Experimental results

formula	formation enthalpy (lab-measured) [kJ/mol]
Pr2(SeO3)3(H2SeO3) (298.15 K)	-3336.2
ScCl3 (298 K)	-925.1
MgO (periclase, coarse crystals, 298 K)	-601.7
BN (c-BN (cubic), 298 K)	-266.8
Ta2O5 (298 K)	-2090
SnBr2 (298 K)	-244
CdSO4(H2O)2.67	-1729.4
NiSe (298 K)	-74.9